Reported measurements

Researchers measured SiO2 (amorphous, before irradiation) and found that its density is 2196 kg/m³. Researchers measured Rb (Im-3m, bcc, 293 K) and found that its density is 1532 kg/m³. When ZrFe2 (Fd-3m, polycrystal, C15 Laves) is measured, the density is 7614 kg/m³. Researchers measured CaMg(CO3)2 (dolomite, mineral cement in sandstone) and found that its density is 2857 kg/m³. Researchers measured TiC and found that its density is 4938 kg/m³. Researchers measured K2S2O5 and found that its density is 2340 kg/m³. Researchers measured NaAl(SO4)2(H2O)12 and found that its density is 1670 kg/m³. When Na2SO4 (Fddd, thenardite (V)) is measured, the density is 2665 kg/m³. When Ti (>99% purity) is measured, the density is 4510 kg/m³. Researchers measured CoFe2O4 (Fd-3m) and found that its density is 5190 kg/m³. When NiS is measured, the density is 5500 kg/m³. Researchers measured (Fe0.08Ca0.85Mn0.07)3Al2Si3O12 (Ia-3d, garnet) and found that its density is 3617 kg/m³. Researchers measured W (Im-3m, bcc) and found that its density is 19320 kg/m³. Researchers measured Mn (α-Mn, 298.15 K) and found that its density is 7440 kg/m³. When ZnTe is measured, the density is 5670 kg/m³. When Ni (whisker) is measured, the density is 8968 kg/m³.